Experiments find that La5Pb3 has a formation enthalpy of -575.7 kJ/mol.
Experiment gives Ba3N2 (298 K) a formation enthalpy of -379.1 kJ/mol.
Experiment gives Sc2O3 (Ia-3, Mn2O3 type, 298 K) a formation enthalpy of -1908.6 kJ/mol.
Experiment gives RbI (298 K) a formation enthalpy of -328.7 kJ/mol.
Experiment gives HgS (black, 298.16 K) a formation enthalpy of -53.97 kJ/mol.
Experiments find that K5As4 (298 K) has a formation enthalpy of -452.7 kJ/mol.
Experiment gives SiC (hexagonal) a formation enthalpy of -63 kJ/mol.
Experiment gives Na2O (cubic, 298 K) a formation enthalpy of -415.1 kJ/mol.
Experiment gives CaBr2 (298 K) a formation enthalpy of -675 kJ/mol.
Experiments find that Cu2O (298 K) has a formation enthalpy of -170.29 kJ/mol.
Experiment gives Ag2F (298 K) a formation enthalpy of -210.9 kJ/mol.
Experiments find that TlF (distorted NaCl) has a formation enthalpy of -326 kJ/mol.
Experiments find that PdCl2 (298 K) has a formation enthalpy of -173.18 kJ/mol.
Experiments find that KAl3Si3O10(OH)2 (muscovite, 298 K) has a formation enthalpy of -5972 kJ/mol.
Experiment gives CaAl2Si4O12(H2O)4 (laumontite, 298 K) a formation enthalpy of -7251 kJ/mol.
Experiments find that CF1.125 ((CF)n-type graphite fluoride, 298 K) has a formation enthalpy of -195.73 kJ/mol.